Measured properties

When C (Fd-3m, diamond, approximate value, 0 K) is measured, the band gap is 5.3 eV. When CuCl (γ, direct) is measured, the band gap is 3.4 eV.